Al23O27N5 is an insulator with a band gap of around 6.2 eV.

The band gap in KClO4 amounts to approximately 6.0 eV.

Pb2V3Se5O18 has a 3.14 eV band gap.

Y4S3(Si2O7) is a wide-gap material whose band gap is about 3.6 eV.

The band gap of AgIn(WO4)2 is 3.12 eV.

Take the band gap of Cu2O to be 2.1 eV.